Values from experiment

Q: What density has been measured for Be3Al2Si6O18 (beryl, flux-grown synthetic emerald, iron added)?
A: 2.7 g/cm³.

Q: What density has been measured for Ag0.93Cu1.07S (II, hexagonal, 373 K)?
A: 6.315 g/cm³.

Task: give the experimental result for Si (given as specific gravity, 298 K).
Answer: density 2.33 g/cm³

Q: What density has been measured for Dy (293 K)?
A: 8.537 g/cm³.

Task: give the experimental result for Ce6O4(OH)4(SO4)6 (I4/m, X-ray density).
Answer: density 4.399 g/cm³

Q: What density has been measured for Sn (solid at the melting point, 499.3 K)?
A: 7.1835 g/cm³.

Q: What density has been measured for Th7S12 (hexagonal)?
A: 7.73 g/cm³.

Q: What density has been measured for Li7Sn3 (P21/m, monoclinic)?
A: 3.67 g/cm³.